[experimental] Bi12SiO20: refractive index = 2.54
[experimental] LiNbO3 (at 1000 nm, in the basal plane): refractive index = 2.237